{"formula": "Sm5Rh4Sn10 (P4/mbm, Sc5Co4Si10 type)", "source": "measured", "unit cell": "a = 13.926 Å, c = 4.554 Å"}